Experiment gives CsEu(SO4)2(H2O)4 (P21/c, at 435 nm, middle principal value) a refractive index of 1.55. Experiment gives GaAs (at 1000 nm, 300 K) a refractive index of 3.5. Experiment gives CuCl (F-43m, at 769.9 nm, zincblende, 300 K) a refractive index of 1.9411. Experiment gives InN (P63mc, film, at 620 nm, wurtzite, n-type) a refractive index of 3.1. Experiment gives Pb3CuCl2O2(OH)2 (P21/m, at 589 nm, chloroxiphite, least principal value) a refractive index of 2.16. Experiments find that SiO2 (at 589 nm, low cristobalite (β-cristobalite in source's naming), along c) has a refractive index of 1.484. Experiment gives BaB2O4 (at 354.7 nm, β, in the basal plane, 293 K) a refractive index of 1.7. Experiment gives As2S3 (amorphous, at 10600 nm, 298 K) a refractive index of 2.4. Experiment gives K2Cu3(SO4)3O (P21/c, at 589 nm, fedotovite, greatest principal value) a refractive index of 1.633. Experiments find that TiO2 (P42/mnm, at 589 nm, rutile, single value) has a refractive index of 2.76. Experiments find that Ca0.65Na0.35Al1.65Si2.35O8 (at 589 nm, labradorite, triclinic, least principal value) has a refractive index of 1.561. Experiments find that NaF (at 200 nm) has a refractive index of 1.383. Experiments find that Ca5(PO4)3F (at 589 nm, fluorapatite, natural mineral, colorless, Sweden, along c) has a refractive index of 1.631. Experiments find that AgCl (at 10000 nm, face centered cubic) has a refractive index of 1.98. Experiments find that CaAl2Si3O10(H2O)3 (at 589 nm, scolecite, greatest principal value) has a refractive index of 1.519. Experiments find that Si (mean over infrared transmission region) has a refractive index of 3.4. Experiment gives Ca(NH2SO3)2(H2O)3 (at 589 nm, least principal value) a refractive index of 1.488. Experiments find that MgO (at 2000 nm, Irtran-5) has a refractive index of 1.71. Experiment gives As2S3 (at 589 nm, orpiment, monoclinic, greatest principal value) a refractive index of 3.02. Experiments find that Mg6Cr2(OH)16CO3(H2O)4 (at 589 nm, stichtite, along c) has a refractive index of 1.52. Experiments find that BaTe (at 589 nm, cubic, 298 K) has a refractive index of 2.44. Experiments find that Si3N4 (amorphous, film, at 619.8 nm, 298 K) has a refractive index of 2.022. Experiments find that Se (at 635 nm, along c) has a refractive index of 4.766. Experiment gives CaPd(CN)4(H2O)5 (at 589 nm, middle principal value) a refractive index of 1.602. Experiment gives CaSiO3 (at 589 nm, pseudowollastonite, anisotropic crystal) a refractive index of 1.615. Experiments find that NH4Y(SO4)2(H2O)4 (n_y of biaxial crystal) has a refractive index of 1.538. Experiment gives LiCl (at 589 nm, cubic, 298 K) a refractive index of 1.662. Experiments find that CaFe3Si2O8(OH) (at 589 nm, ilvaite, least principal value) has a refractive index of 1.727. Experiments find that LiClO3 (at 589 nm, orthorhombic, greatest principal value) has a refractive index of 1.64. Experiments find that Se (at 1150 nm, trigonal, in the basal plane, 296 K) has a refractive index of 2.737. Experiment gives CaMgSi2O6 (at 589 nm, diopside, mean of principal indices) a refractive index of 1.69. Experiment gives LiTaO3 (at 589 nm, rhombohedral, along c) a refractive index of 2.1908.